Values from experiment

- CrBr3 (R-3): Curie-Weiss temperature (lab-measured) 47 K
- Al2Mn2O7 (monoclinic): Curie-Weiss temperature (lab-measured) 37 K
- EuMn2Ge2: Curie-Weiss temperature (lab-measured) 52 K
- NiCl2 (Curie-Weiss fit to paramagnetic susceptibility): Curie-Weiss temperature (lab-measured) 67 K
- CePtSi2 (Cmcm, CeNiSi2 type): Curie-Weiss temperature (lab-measured) -17 K
- (NH4)2FeF5(H2O): Curie-Weiss temperature (lab-measured) -8.5 K
- FeO (fit above 198 K; probably not exactly stoichiometric): Curie-Weiss temperature (lab-measured) -570 K
- CeTe (Fm-3m, NaCl type): Curie-Weiss temperature (lab-measured) -4 K
- Au5Mn2 (C2/m, monoclinic): Curie-Weiss temperature (lab-measured) 120 K
- CsNiF3: Curie-Weiss temperature (lab-measured) 22 K
- Na2FeAlF7: Curie-Weiss temperature (lab-measured) -20 K
- FeSi (P213, B20 (FeSi type)): Curie-Weiss temperature (lab-measured) -340 K
- Pb0.92Mn0.08Te (Fm-3m, NaCl type, Curie-Weiss fit 300 to 650 K): Curie-Weiss temperature (lab-measured) 16 K
- KMn0.465Ni0.535F3 (fitted above 450 K): Curie-Weiss temperature (lab-measured) -274 K
- KO3: Curie-Weiss temperature (lab-measured) -34 K
- Ba3NbFe3Si2O14 (P321, langasite, approximate): Curie-Weiss temperature (lab-measured) -175 K
- GdCr6Al6 (I4/mmm, ThMn12 type): Curie-Weiss temperature (lab-measured) 158 K
- SrEr2O4 (Pnma, CaFe2O4 type): Curie-Weiss temperature (lab-measured) -14 K
- TbH1.95: Curie-Weiss temperature (lab-measured) -11 K
- ErPO4 (I41/amd, zircon structure): Curie-Weiss temperature (lab-measured) -1 K
- YTiO3 (Pnma): Curie-Weiss temperature (lab-measured) 33 K
- Gd (hcp): Curie-Weiss temperature (lab-measured) 302 K
- NdGa2 (P6/mmm, AlB2 type): Curie-Weiss temperature (lab-measured) 10 K
- Ce0.8Nd0.2Al2: Curie-Weiss temperature (lab-measured) -14 K
- (Cr0.4V0.6)5S6 (Curie-Weiss fit with temperature-independent term): Curie-Weiss temperature (lab-measured) -685 K
- Pr2NiB10 (Pbam): Curie-Weiss temperature (lab-measured) -27 K
- HgCo(NCS)4 (powder, Curie-Weiss fit above 70 K): Curie-Weiss temperature (lab-measured) -1.1 K
- MnSe2 (Pa-3, pyrite, Curie-Weiss fit 200-475 K): Curie-Weiss temperature (lab-measured) -483 K
- Bi0.5Sr0.5Fe0.5Cr0.25Nb0.25O3 (double perovskite): Curie-Weiss temperature (lab-measured) 145 K
- NaFeF4 (powder, fit above 450 K): Curie-Weiss temperature (lab-measured) -325 K
- Mn27Si47 (fit over 130-200 K, possible second-phase effects): Curie-Weiss temperature (lab-measured) 5 K
- LiMn2O4 (spinel): Curie-Weiss temperature (lab-measured) -164 K